| composition | Poisson's ratio, experimental |
|---|---|
| Al2O3 (ceramic, 99% purity, sintered, about 96% dense) | 0.22 |
| Zn | 0.27 |
| Nd2SrAl2O7 | 0.199 |
| GeO2 (P42/mnm, tetragonal, isotropic average) | 0.26 |
| CaWO4 (tetragonal, Hill average of measured adiabatic single-crystal elastic constants, 293 K) | 0.31 |
| Cu (polycrystal, electrolytic tough pitch copper C11000, 298 K) | 0.33 |
| GaN (biaxial strain, survey of literature data) | 0.23 |
| NaBr (Fm-3m) | 0.26 |
| C (Fd-3m, film, diamond, CVD, (111) texture) | 0.07 |
| AlN (ceramic) | 0.23 |
| C60 (polycrystal, fcc, approximate value, atmospheric pressure, 293 K) | 0.3 |
| TaC0.994 (Fm-3m, polycrystal, B1, 298 K) | 0.24 |
| Sn (cast) | 0.357 |
| ZrC (face-centred cubic) | 0.2 |
| B4C (ceramic, sintered and HIPed, porosity below 0.5%, 22.5 mass% C (slight carbon excess)) | 0.18 |